Experimental results

[lab-measured] AgTe (empressite, calculated from cell): density = 7.61 g/cm³
[lab-measured] BaCO3 (witherite, approximate): density = 4.28 g/cm³
[lab-measured] (NH4)4UO2(CO3)3(H2O)2 (monoclinic, 298 K): density = 2.773 g/cm³
[lab-measured] MoB (tetragonal, X-ray density): density = 8.77 g/cm³
[lab-measured] Sn (I41/amd, tetragonal, natural mineral): density = 7.31 g/cm³
[lab-measured] LuFe10Mo2 (I4/mmm, ThMn12 type, theoretical density from lattice constants): density = 8.8753 g/cm³
[lab-measured] Na2Pb6Nd2(AsO4)6Cl2 (P63/m, powder, apatite-type, directly measured density): density = 6.3 g/cm³
[lab-measured] Sm (rhombohedral, 293 K): density = 7.54 g/cm³
[lab-measured] Al2Si4O10(OH)2 (C2/c, pyrophyllite, 2M1, 298 K): density = 2.863 g/cm³
[lab-measured] MgSiO3 (orthopyroxene): density = 3.198 g/cm³
[lab-measured] ZrH2: density = 5.74 g/cm³
[lab-measured] NaCaBeFSi2O6 (leucophanite, orthorhombic): density = 2.96 g/cm³
[lab-measured] Ca1.04Al2.07Si0.93O6 (clinopyroxene): density = 3.43 g/cm³
[lab-measured] C60 (fullerene, face-centred cubic): density = 1.7 g/cm³
[lab-measured] Na0.04Ca0.96Al1.96Si2.04O8 (anorthite, 298 K): density = 2.769 g/cm³
[lab-measured] Eu (at STP): density = 5.116 g/cm³
[lab-measured] U6Co (tetragonal): density = 17.7 g/cm³
[lab-measured] PbCu(SO4)(OH)2 (P21/m, linarite, specific gravity): density = 5.4 g/cm³
[lab-measured] Ca2Al2SiO7 (gehlenite, specific gravity): density = 3.04 g/cm³
[lab-measured] Ba(OH)2: density = 4.49 g/cm³
[lab-measured] Sb2O4 (cervantite, synthetic): density = 6.64 g/cm³
[lab-measured] SiO2 (quartz): density = 2.6507 g/cm³
[lab-measured] U (293 K): density = 19.16 g/cm³
[lab-measured] Ti3Al (α2, ordered hexagonal close packed): density = 4.2 g/cm³
[lab-measured] B4C (discontinuous fibre): density = 2.5 g/cm³
[lab-measured] PbCu(SO4)(OH)2 (linarite, specific gravity): density = 5.35 g/cm³
[lab-measured] Cs2TeCl6 (Fm-3m, K2PtCl6 type, 298 K): density = 3.501 g/cm³
[lab-measured] Na6Mo7O24(H2O)14 (Pca21, orthorhombic, measured density): density = 2.75 g/cm³
[lab-measured] Cu (commercial purity, grade T2): density = 8.9 g/cm³
[lab-measured] LiAlSi2O6(H2O) (bikitaite): density = 2.29 g/cm³
[lab-measured] Sn2SI2 (α, monoclinic): density = 5.21 g/cm³
[lab-measured] Fe3(OH)3(PO4)2 (Pbcn, kryzhanovskite): density = 3.31 g/cm³